Experimental results

When TiO2 (P42/mnm, rutile, 298 K) is measured, the volume thermal expansion coefficient is 23.5 10⁻⁶/K.
Researchers measured Mg2SiO4 (forsterite, 300 K) and found that its volume thermal expansion coefficient is 27.3 10⁻⁶/K.
Researchers measured EuBa2Cu3O6.64 (powder, 93 to 173 K) and found that its volume thermal expansion coefficient is 18.7 10⁻⁶/K.
Researchers measured CaMg0.5AlSi1.5O6 (C2/c, clinopyroxene, mean from room temperature) and found that its volume thermal expansion coefficient is 28.7 10⁻⁶/K.
Researchers measured Ga (orthorhombic, 273.25 to 302.8 K) and found that its volume thermal expansion coefficient is 55 10⁻⁶/K.
Researchers measured Fe3Al2(SiO4)3 (garnet, 1073 K) and found that its volume thermal expansion coefficient is 30 10⁻⁶/K.
Researchers measured K (Im-3m, bcc, 273 to 368 K) and found that its volume thermal expansion coefficient is 249 10⁻⁶/K.
Researchers measured Mg2SiO4 (Pnma, forsterite, 100 K) and found that its volume thermal expansion coefficient is 7.09 10⁻⁶/K.
Researchers measured W (Im-3m, bcc, solid at melting point, 3695 K) and found that its volume thermal expansion coefficient is 24.8 10⁻⁶/K.
When S (native, 273 to 286.4 K) is measured, the volume thermal expansion coefficient is 137 10⁻⁶/K.
When CaLa4(SiO4)3O (apatite, 298 to 1253 K) is measured, the volume thermal expansion coefficient is 26.3 10⁻⁶/K.
Researchers measured TlBr (Pm-3m, CsCl type, 298 K) and found that its volume thermal expansion coefficient is 148.08 10⁻⁶/K.
When LiF (298 K) is measured, the volume thermal expansion coefficient is 99.9 10⁻⁶/K.
When Na0.78K0.22AlSiO4 (nepheline, 673 K) is measured, the volume thermal expansion coefficient is 53 10⁻⁶/K.
Researchers measured H2O (ice) and found that its volume thermal expansion coefficient is 158.5 10⁻⁶/K.
Researchers measured Be (298 K) and found that its volume thermal expansion coefficient is 34 10⁻⁶/K.
Researchers measured Mg2SiO4 (forsterite) and found that its volume thermal expansion coefficient is 25 10⁻⁶/K.
Researchers measured Mg2Al4Si5O18 (cordierite, mineral sample, 297 to 1048 K) and found that its volume thermal expansion coefficient is 7 10⁻⁶/K.
Researchers measured NaCl (298 K) and found that its volume thermal expansion coefficient is 121 10⁻⁶/K.
When RbF (Fm-3m, rock salt, 300 K) is measured, the volume thermal expansion coefficient is 95 10⁻⁶/K.
When ZnAl2O4 (Fd-3m, spinel, extrapolated to zero pressure) is measured, the volume thermal expansion coefficient is 31.2 10⁻⁶/K.
When Ca3Al2(SiO4)3 (Ia-3d, grossular garnet, 1000 K) is measured, the volume thermal expansion coefficient is 28.8 10⁻⁶/K.
Researchers measured Co2SiO4 (Pnma, olivine) and found that its volume thermal expansion coefficient is 37 10⁻⁶/K.
When Al (fcc) is measured, the volume thermal expansion coefficient is 67.8 10⁻⁶/K.